Laboratory data

Experiment gives Sc2O3 a melting point of 2678 K.
Experiment gives GeO2 (hexagonal) a melting point of 1389 K.
Experiments find that H2 (solid, parahydrogen, freezing temperature at 1 atm) has a melting point of 13.8 K.
Experiment gives Dy (Im-3m, β, bcc) a melting point of 1685 K.
Experiment gives COCl2 (I) a melting point of 145.37 K.
Experiment gives CaTiSiO5 a melting point of 1655 K.
Experiments find that KNO3 (DSC onset, heating at 20 K/min) has a melting point of 603 K.
Experiment gives Ta2Be17 (hexagonal, melting or decomposition, not distinguished) a melting point of 2261 K.
Experiments find that Co3Nd2(NO3)12(H2O)24 (congruent, tetracosahydrate) has a melting point of 368.7 K.
Experiments find that KSCN has a melting point of 451 K.
Experiment gives NaNH2 a melting point of 483.15 K.
Experiments find that N2 (solid I) has a melting point of 63.14 K.